Nb2C (ceramic, pressed and sintered, 400 K) by measurement -> thermal conductivity 19 W/(m K)
NaCl (293 K) by measurement -> thermal conductivity 6.2 W/(m K)
Al2O3 (ceramic, dense, 99.5% Al2O3, 373 K) by measurement -> thermal conductivity 19.7 W/(m K)
VN (Fm-3m, rock salt) by measurement -> thermal conductivity 11.25 W/(m K)
Gd3Sc2Ga3O12 (Ia-3d, garnet) by measurement -> thermal conductivity 7 W/(m K)
Pt by measurement -> thermal conductivity 71.13 W/(m K)
Fe (293 K) by measurement -> thermal conductivity 78.5 W/(m K)
Pd (pure, 291 K) by measurement -> thermal conductivity 70.42 W/(m K)
C (diamond, approximate, representative value, 300 K) by measurement -> thermal conductivity 1370 W/(m K)
NaCl (halite, 373 K) by measurement -> thermal conductivity 4.2 W/(m K)
U (α, 800 K) by measurement -> thermal conductivity 38 W/(m K)
UO2 (approximate value, 673 K) by measurement -> thermal conductivity 5.5 W/(m K)
Pd (273 K) by measurement -> thermal conductivity 71.7 W/(m K)
Al2O3 (ceramic, rough typical value) by measurement -> thermal conductivity 30 W/(m K)
Fe3O4 (magnetite, 126.5 K) by measurement -> thermal conductivity 7.4 W/(m K)
Al2O3 (highest-purity specimen, 300 K) by measurement -> thermal conductivity 36 W/(m K)
ZrSiO4 (I41/amd, zircon, natural mineral, along c, 311 K) by measurement -> thermal conductivity 4.05 W/(m K)
Cr (Im-3m, bcc) by measurement -> thermal conductivity 91.3 W/(m K)
SiO2 (amorphous, 273 K) by measurement -> thermal conductivity 1.21 W/(m K)
Al (144 K) by measurement -> thermal conductivity 249 W/(m K)
Si (300 K) by measurement -> thermal conductivity 163 W/(m K)
SiO2 (amorphous, 1073 K) by measurement -> thermal conductivity 1.7 W/(m K)
Cu (oxygen-free, 99.95%, 293 to 373 K) by measurement -> thermal conductivity 397 W/(m K)
PuS (293 K) by measurement -> thermal conductivity 9.62 W/(m K)